compound & method & Curie temperature [K] \\
\hline
Eu3Fe5O12 (Ia-3d, garnet, ferrimagnetic ordering, listed as Neel temperature) & experiment & 570 \\
Mn0.5Cr0.5O2 & experiment & 250 \\
Fe (bcc) & experiment & 1033 \\
Fe1.5Mn1.5Ge & experiment & 333 \\